{"formula": "UCu2Ge2 (I4/mmm, ThCr2Si2 type, for U-Cu)", "source": "experimental", "bond length [Å]": 3.266}
{"formula": "V (Im-3m, A2, for V-V, 298 K)", "source": "experimental", "bond length [Å]": 2.619}
{"formula": "Ca2SiO4 (Pnma, γ (olivine type), mean, octahedral site A(1), for Ca-O)", "source": "experimental", "bond length [Å]": 2.38}
{"formula": "Fe (Im-3m, β (bcc), for Fe-Fe)", "source": "experimental", "bond length [Å]": 2.51}
{"formula": "CaCu5 (P6/mmm, CaCu5 type, six Cu in the same plane, for Ca-Cu)", "source": "experimental", "bond length [Å]": 2.94}
{"formula": "Cr(NH3)6CuBr5 (mean metal-ammonia distance, for Cr-N)", "source": "experimental", "bond length [Å]": 2.059}
{"formula": "UCo4B4 (P42/nmc, CeCo4B4 type, for B-B)", "source": "experimental", "bond length [Å]": 1.73}
{"formula": "Mn7SiO12 (braunite, Mn3+ M4 site, mean of six bonds, for Mn-O)", "source": "experimental", "bond length [Å]": 2.036}
{"formula": "CeOF (CaF2 type, for Ce-(O,F))", "source": "experimental", "bond length [Å]": 2.474}
{"formula": "Ca2P2O7 (P41, β, mean over eight-coordinated metal site, metastable phase, for Ca-O, 298 K)", "source": "experimental", "bond length [Å]": 2.46}
{"formula": "Pd3S (Ama2, shorter of two Pd-S distances, for Pd-S)", "source": "experimental", "bond length [Å]": 2.28}
{"formula": "LiNbO3 (three shorter bonds of distorted NbO6 octahedron, for Nb-O)", "source": "experimental", "bond length [Å]": 1.889}
{"formula": "TlF (orthorhombic, distorted NaCl, Tl(I) site, shortest distance, for Tl-F)", "source": "experimental", "bond length [Å]": 2.54}
{"formula": "XeO2F2 (solid, for Xe-F)", "source": "experimental", "bond length [Å]": 1.899}
{"formula": "YPO4 (I41/amd, zircon type, shorter of two sets of four M-O distances, for Y-O)", "source": "experimental", "bond length [Å]": 2.31}
{"formula": "BaCrO3 (P63/mmc, 14H, Cr(4)-O(2), for Cr-O)", "source": "experimental", "bond length [Å]": 1.928}
{"formula": "Yb3Al5O12 (Al(2) site, for Al-O)", "source": "experimental", "bond length [Å]": 1.762}
{"formula": "Sb (arsenic type, for Sb-Sb)", "source": "experimental", "bond length [Å]": 2.9}
{"formula": "PbFe0.5333W0.2667Ti0.2O3 (ceramic, local tetragonal model, 2 short W-O bonds, for W-O, 297 K)", "source": "experimental", "bond length [Å]": 1.78}
{"formula": "Ca2RuO4 (long in-plane Ru-O(1) bond, for Ru-O)", "source": "experimental", "bond length [Å]": 2.0182}
{"formula": "NH4N3 (Pmna, N(2)-N(3), second azide ion, for N-N)", "source": "experimental", "bond length [Å]": 1.17}
{"formula": "MgTe (for Mg-Te)", "source": "experimental", "bond length [Å]": 2.76}
{"formula": "Mg3Al2Si3O12 (Ia-3d, garnet, mean over the polyhedron, for Si-O)", "source": "experimental", "bond length [Å]": 1.63}
{"formula": "BaSeS4O6(H2O)2 (for S-S)", "source": "experimental", "bond length [Å]": 2.13}